Reported measurements

Experiments find that Ag (1000 K) has a thermal conductivity of 3.75 W/(cm K). Experiment gives Ni (99.94% Ni, vacuum-melted, 773 K) a thermal conductivity of 0.621 W/(cm K). Experiments find that Al2O3 (ceramic, specific gravity 3.8, 293 K) has a thermal conductivity of 0.29 W/(cm K). Experiment gives GaN (1e+18 carriers per cm³, n-type, along c, 298 K) a thermal conductivity of 2 W/(cm K). Experiments find that Co0.07Fe2.93O4 (annealed at 1620 K in low-pressure O2, vacancy concentration 8e18 cm-3, 99.55 K) has a thermal conductivity of 0.039 W/(cm K). Experiments find that CrSi2 (1200 K) has a thermal conductivity of 0.063 W/(cm K). Experiment gives W (bcc, 2000 K) a thermal conductivity of 1 W/(cm K). Experiment gives Be3Al2Si6O18 (P6/mcc, beryl, golden beryl variety, along c, 357.7 K) a thermal conductivity of 0.0401 W/(cm K).